According to lab measurements, KI (from specific heat between 1/2 and 3/4 of the Debye temperature, calorimetric) has a Debye temperature of 175 K.

According to lab measurements, CdIn2S4 (effective value at the stated temperature, calorimetric, 70 K) has a Debye temperature of 308 K.

In the laboratory, Ag (low-temperature value, T < theta/100, calorimetric) shows a Debye temperature of 226 K.

According to lab measurements, La0.815Sr0.185MnO3 (calorimetric) has a Debye temperature of 402 K.

According to lab measurements, BaFe2S3 (powder, from Debye-model fit to temperature dependence of 57Fe centre shift) has a Debye temperature of 320 K.

According to lab measurements, W (bcc) has a Debye temperature of 380 K.

In the laboratory, Fe (α, extrapolated to infinite temperature) shows a Debye temperature of 462 K.

According to lab measurements, Nd (double hcp (α), 0 K) has a Debye temperature of 159 K.

According to lab measurements, Fe0.995Mo0.005 (minor C, Si, Mn, 0.27% Ni impurities, elastic, 298 K) has a Debye temperature of 475 K.

According to lab measurements, Cs (Im-3m, bcc, calorimetric) has a Debye temperature of 45 K.

According to lab measurements, Ca3Al2Si3O12 (grossular, elastic, 298 K) has a Debye temperature of 819 K.

According to lab measurements, Sn (tetragonal) has a Debye temperature of 170 K.

In the laboratory, TiH1.90 (fct, calorimetric) shows a Debye temperature of 251.6 K.

According to lab measurements, Sm (rhombohedral, mean value) has a Debye temperature of 166 K.

In the laboratory, Ag (low temperature limit) shows a Debye temperature of 225 K.

In the laboratory, CdF2 (Fm-3m, CaF2 type, elastic) shows a Debye temperature of 328 K.

In the laboratory, Sn (limit T to 0 K, elastic) shows a Debye temperature of 201 K.

According to lab measurements, Mn (Debye fit to heat capacity where Cv is about half the Dulong-Petit value, calorimetric) has a Debye temperature of 400 K.

According to lab measurements, Y (hexagonal, calculated from elastic constants, elastic) has a Debye temperature of 246 K.

According to lab measurements, Cu (moderate-temperature value) has a Debye temperature of 315 K.

In the laboratory, Rb (Im-3m, bcc, 298 K) shows a Debye temperature of 59 K.

In the laboratory, Hg (solid, from elastic constants, elastic) shows a Debye temperature of 69 K.

In the laboratory, Sm0.1Co4Sb12 (skutterudite, nominal composition, measured void occupancy 2.6%, calorimetric) shows a Debye temperature of 292 K.

According to lab measurements, CaF2 (Fm-3m, fluorite, calorimetric) has a Debye temperature of 508 K.